| compound | Young's modulus [GPa], measured |
|---|---|
| As2Se3 (amorphous) | 17.39 |
| Si3N4 (β, along c) | 540 |
| Mo (bcc) | 336 |
| MgO (polycrystal, random orientation) | 310 |